Re₂Zr has no band gap: it is a metal.

For Ni₅Zr, the band gap is zero.